Reported measurements

[measured] Pd6.5SnTe2 (tetragonal): unit cell = a = 4.005 Å, c = 20.93 Å
[measured] TiAl3 (tetragonal): unit cell = a = 3.85 Å, c = 8.6 Å
[measured] CaMg0.67Fe0.33(CO3)2 (ankerite): unit cell = a = 4.82 Å, c = 16.1 Å
[measured] Hg3(SO4)O2 (P3121, schuetteite): unit cell = a = 7.07 Å
[measured] ZnGeP2 (I-42d, CuFeS2 type): unit cell = a = 5.46 Å, c = 10.75 Å
[measured] Mg2SiO4 (forsterite, olivine type): unit cell = a = 4.758 Å, b = 10.214 Å, c = 5.984 Å
[measured] Tb2S3 (orthorhombic): unit cell = a = 7.303 Å, b = 3.901 Å
[measured] CuInGeSe4 (tetragonal): unit cell = c = 11.114 Å
[measured] ZnCe6Si2S14 (hexagonal): unit cell = a = 10.18 Å, c = 5.701 Å
[measured] Zn3N2 (Ia-3, C-rare earth (bixbyite)): unit cell = a = 9.743 Å
[measured] Ga3Zr (I4/mmm, D023): unit cell = a = 3.96 Å, c = 17.439 Å
[measured] Li3AlF6 (α, 298 K): unit cell = a = 9.51 Å, b = 8.229 Å, c = 4.876 Å
[measured] CuS2: unit cell = a = 5.79 Å
[measured] NpBr3 (β, orthorhombic): unit cell = a = 12.65 Å, b = 4.11 Å, c = 9.15 Å
[measured] Pb10Ge3Se3O24F2 (P63/m, powder, apatite, nominal composition): unit cell = a = 10.31 Å, c = 7.57 Å
[measured] Al4Si2N4O4 (β): unit cell = a = 7.715 Å
[measured] FeSi2 (α, tetragonal): unit cell = a = 2.69 Å, c = 5.134 Å
[measured] Th0.7Nd0.3O1.85 (Fm-3m, fluorite): unit cell = a = 5.599 Å
[measured] Sm2Fe17N3.7 (R-3m, Th2Zn17 type): unit cell = a = 8.75 Å, c = 12.83 Å
[measured] Cu2Mn(CN)6 (perovskite): unit cell = a = 10.14 Å
[measured] Mg(UO2)2(PO4)2(H2O)10 (saléeite): unit cell = a = 6.98 Å, c = 19.813 Å
[measured] Na1.64K0.36Ca(CO3)2 (nyerereite): unit cell = a = 5.044 Å, b = 8.809 Å, c = 12.743 Å
[measured] MgCuAl (P63/mmc, C36): unit cell = a = 5.1 Å, c = 16.8 Å
[measured] PbSO4 (anglesite): unit cell = a = 6.959 Å, b = 8.482 Å, c = 5.398 Å
[measured] BaFe12O19 (P63/mmc, magnetoplumbite (M-type), 298 K): unit cell = a = 5.876 Å, c = 23.17 Å
[measured] Ba0.73Pr0.27F2.27 (Fm-3m, fluorite-type, 573 K): unit cell = a = 6.118 Å
[measured] TaO0.1F2.9 (Pm-3m, cubic ReO3 structure, oxygen content approximate): unit cell = a = 3.901 Å
[measured] Rh2B (Ni2Si type): unit cell = a = 7.45 Å, b = 5.43 Å, c = 3.99 Å
[measured] ZnGeN2 (P63mc, film, wurtzite, vapour-grown on sapphire at 850 C): unit cell = a = 3.199 Å, c = 5.187 Å
[measured] Sm1.5Gd0.5Fe15Co2N2.9 (R-3m, powder, Th2Zn17 type, 298 K): unit cell = a = 8.646 Å, c = 12.73 Å
[measured] Cu1.80S (Fm-3m, digenite): unit cell = a = 5.57 Å
[measured] BaFeO2F (P63/mmc, 6H perovskite): unit cell = a = 5.763 Å, c = 14.212 Å